Laboratory data

Experiment gives MnGeO3 (Pbca, orthopyroxene (enstatite type), Curie-Weiss fit above 150 K) a Curie-Weiss temperature of -46 K.